{"formula": "MoO3 (rhombic, 294 K)", "source": "measured", "density [g/cm³]": 4.692}
{"formula": "Eu (bcc)", "source": "measured", "density [g/cm³]": 5.25}
{"formula": "TlInAs2O7 (triclinic, calculated from X-ray cell)", "source": "measured", "density [g/cm³]": 5.66}
{"formula": "Fe2O3 (R-3c, hematite, X-ray density, 298 K)", "source": "measured", "density [g/cm³]": 5.2749}